{"formula": "ZnO (wurtzite, direct)", "source": "lab-measured", "band gap [eV]": 3.2}
{"formula": "CdGa2Se4 (direct, E perpendicular to c, absorption and thermoreflectance, 300 K)", "source": "lab-measured", "band gap [eV]": 2.57}
{"formula": "HfO2", "source": "lab-measured", "band gap [eV]": 5.78}
{"formula": "In0.76Ga0.24As0.55P0.45", "source": "lab-measured", "band gap [eV]": 0.95}
{"formula": "CdTe", "source": "lab-measured", "band gap [eV]": 1.52}
{"formula": "RuSe2", "source": "lab-measured", "band gap [eV]": 0.9}
{"formula": "SiC (α, indirect, 0 K)", "source": "lab-measured", "band gap [eV]": 3.03}
{"formula": "Na2Hg3Ge2Se8 (tetragonal)", "source": "lab-measured", "band gap [eV]": 1.98}
{"formula": "CuIn3Se5", "source": "lab-measured", "band gap [eV]": 1.23}
{"formula": "Al2O3 (bulk)", "source": "lab-measured", "band gap [eV]": 9.0}
{"formula": "BaHgGeSe4 (orthorhombic)", "source": "lab-measured", "band gap [eV]": 2.49}
{"formula": "In0.13Ga0.87N (direct)", "source": "lab-measured", "band gap [eV]": 2.9}
{"formula": "CuGaSe2", "source": "lab-measured", "band gap [eV]": 1.66}
{"formula": "GaAs (direct)", "source": "lab-measured", "band gap [eV]": 1.41}
{"formula": "ZnIn2Te4 (indirect, unpolarized reflection, 85 K)", "source": "lab-measured", "band gap [eV]": 1.41}
{"formula": "LaCuSO (298 K)", "source": "lab-measured", "band gap [eV]": 3.1}
{"formula": "RbInGeSe4 (orthorhombic)", "source": "lab-measured", "band gap [eV]": 2.2}
{"formula": "InAs (film, direct, epitaxial single crystal on (100) GaAs, n = 1e17 to 1e18 cm-3, electroreflectance, 300 K)", "source": "lab-measured", "band gap [eV]": 0.35}
{"formula": "Sm2Ge2Se7 (compound's existence disputed by later work)", "source": "lab-measured", "band gap [eV]": 1.68}
{"formula": "SiC (6H)", "source": "lab-measured", "band gap [eV]": 3.02}
{"formula": "ZnO (P63mc, wurtzite, direct, 0 K)", "source": "lab-measured", "band gap [eV]": 3.44}
{"formula": "BiOI", "source": "lab-measured", "band gap [eV]": 1.76}
{"formula": "Li2In2GeSe6 (monoclinic)", "source": "lab-measured", "band gap [eV]": 2.3}
{"formula": "SiC (indirect)", "source": "lab-measured", "band gap [eV]": 2.86}
{"formula": "PtAs2", "source": "lab-measured", "band gap [eV]": 0.55}
{"formula": "ZnGa6Pb5S15 (orthorhombic)", "source": "lab-measured", "band gap [eV]": 2.32}
{"formula": "SiC (P63mc, 6H, indirect, optical absorption)", "source": "lab-measured", "band gap [eV]": 3.02}
{"formula": "Si (Fd-3m, diamond, indirect, low temperature)", "source": "lab-measured", "band gap [eV]": 1.17}
{"formula": "InP (F-43m, zincblende, direct, 298 K)", "source": "lab-measured", "band gap [eV]": 1.34}
{"formula": "ZnP2 (β, monoclinic, exciton series limit, exciton absorption series)", "source": "lab-measured", "band gap [eV]": 1.6}
{"formula": "Bi2Te3 (rhombohedral, optical absorption, 300 K)", "source": "lab-measured", "band gap [eV]": 0.14}
{"formula": "GaN (P63mc, wurtzite, direct, 298 K)", "source": "lab-measured", "band gap [eV]": 3.36}